Reported measurements

[lab-measured] SiO2 (α): Vickers hardness = 11 GPa
[lab-measured] (Cr0.67Ti0.33)3AlC2 (polycrystal, hot-pressed bulk): Vickers hardness = 5.6 GPa
[lab-measured] Al2O3 (R-3c, ceramic, α (corundum), high-density, 99.99 wt% purity): Vickers hardness = 19.3 GPa
[lab-measured] Si ((111) face): Vickers hardness = 11 GPa
[lab-measured] TiN (ceramic, 293 K): Vickers hardness = 20 GPa
[lab-measured] In0.1Co4Sb12 (polycrystal, hot-pressed): Vickers hardness = 6.1 GPa
[lab-measured] TiN: Vickers hardness = 25 GPa
[lab-measured] Cu4Al3 (polycrystal, ζ, 49 N load): Vickers hardness = 5.77 GPa